{"formula": "Ir (film, at 220 nm, opaque film evaporated on glass at 313 K, 298 K)", "source": "experimental", "reflectance [%]": 46.2}
{"formula": "FeS2 (Pa-3, at 589 nm, pyrite)", "source": "experimental", "reflectance [%]": 53.4}
{"formula": "NiTeSe (at 589 nm, kitkaite, along c)", "source": "experimental", "reflectance [%]": 58.1}
{"formula": "Mo (at 10000 nm)", "source": "experimental", "reflectance [%]": 95}
{"formula": "FeAsS (P21/c, arsenopyrite, red light, middle principal value)", "source": "experimental", "reflectance [%]": 50.04}
{"formula": "Fe2O3 (R-3c, at 589 nm, hematite, along c)", "source": "experimental", "reflectance [%]": 23.7}
{"formula": "FeAsS (at 700 nm, arsenopyrite, along b)", "source": "experimental", "reflectance [%]": 52.4}
{"formula": "InSb (at 186000 nm, free-carrier reflectivity minimum, far infrared, 100 K)", "source": "experimental", "reflectance [%]": 14}
{"formula": "Pb22Sb26S61 (at 470 nm, launayite, R2, polished section)", "source": "experimental", "reflectance [%]": 38.6}
{"formula": "Si (amorphous, at 10600 nm, typical value, 298 K)", "source": "experimental", "reflectance [%]": 32}
{"formula": "Ta (at 8000 nm)", "source": "experimental", "reflectance [%]": 93.8}
{"formula": "Mo (at 1000 nm, band 0.9-1.1 um, 298 K)", "source": "experimental", "reflectance [%]": 58.2}
{"formula": "Fe (at 10000 nm, band 9-11 um, 298 K)", "source": "experimental", "reflectance [%]": 93.8}
{"formula": "Mn7SiO12 (I41/acd, at 400 nm, braunite, R2, higher of two polarised values)", "source": "experimental", "reflectance [%]": 25.4}
{"formula": "Cu3AsS4 (Pmn21, at 580 nm, enargite, R1, minimum, polarised)", "source": "experimental", "reflectance [%]": 25.3}
{"formula": "GaP (at 413.3 nm)", "source": "experimental", "reflectance [%]": 36.9}
{"formula": "Pd1.99As0.81Bi0.2 (at 650 nm, R2 polarisation, natural mineral)", "source": "experimental", "reflectance [%]": 56.1}
{"formula": "Al (film, at 1000 nm, evaporated film)", "source": "experimental", "reflectance [%]": 93.2}
{"formula": "Pb21Sb23S55Cl (at 580 nm, dadsonite, R1, lower of two polarised values)", "source": "experimental", "reflectance [%]": 38.4}
{"formula": "K2Cu3FeS4 (at 440 nm, murunskite, tetragonal)", "source": "experimental", "reflectance [%]": 15}
{"formula": "Cu (at 589.3 nm)", "source": "experimental", "reflectance [%]": 83}
{"formula": "Pd8As3 (at 470 nm, stillwaterite, R2, polished section)", "source": "experimental", "reflectance [%]": 52.7}
{"formula": "Au (film, at 700 nm)", "source": "experimental", "reflectance [%]": 97}
{"formula": "Cu2S (chalcocite, white light (3050 K source), relative to pyrite 54.5%, 298 K)", "source": "experimental", "reflectance [%]": 32.2}